As measured, Na (P63/mmc, hcp, 5 K) is found to have a unit cell of a = 3.767 Å, c = 6.154 Å.

CdP2 (α) was studied experimentally, and its unit cell equals a = 9.9 Å, b = 5.408 Å, c = 5.171 Å.

As measured, Ce0.9Gd0.1Mn0.02O2 (Fm-3m, fluorite, oxygen-deficient, O2-delta) is found to have a unit cell of a = 5.432 Å.

Cu2ZnGeS4 (orthorhombic) was studied experimentally, and its unit cell equals b = 6.476 Å.